Si (for interstitial Cr-substitutional B pair) by measurement -> defect level above the valence band 0.28 eV
Si (acceptor, for O) by measurement -> defect level above the valence band 0.35 eV